According to lab measurements, Mn0.35Pt0.65 (Pm-3m, L1_2 (Cu3Au type), Mn-rich, structural vacancies, for Mn, 1023 to 1283 K) has an activation energy of diffusion of 0.59 eV.
In the laboratory, InAs (bulk (interior) branch of profile, for Ag, 723 to 1173 K) shows an activation energy of diffusion of 0.26 eV.
According to lab measurements, SiO2 (amorphous, for Na, 846 to 1273 K) has an activation energy of diffusion of 1.22 eV.
According to lab measurements, Si (intrinsic, for P) has an activation energy of diffusion of 3.66 eV.
According to lab measurements, NaCl (intrinsic range, for Na, 823 to 973 K) has an activation energy of diffusion of 1.8 eV.
In the laboratory, Fe (bcc, mean of literature values, for N) shows an activation energy of diffusion of 0.8 eV.
In the laboratory, Al0.3Ga0.7As (film, delta-doped, 5 s anneals, for Si, 873 to 1273 K) shows an activation energy of diffusion of 1.3 eV.
According to lab measurements, Si (diamond, self-diffusion, for Si) has an activation energy of diffusion of 5.02 eV.
In the laboratory, NiS (for Ni, along c, 998 to 1153 K) shows an activation energy of diffusion of 1.1 eV.
In the laboratory, Nb (for D) shows an activation energy of diffusion of 0.127 eV.
According to lab measurements, SiC (P63mc, 6H, for Ga, 2323 to 2573 K) has an activation energy of diffusion of 5.5 eV.
According to lab measurements, Si (concentration 2E19 to 5E19, for Sb) has an activation energy of diffusion of 3.98 eV.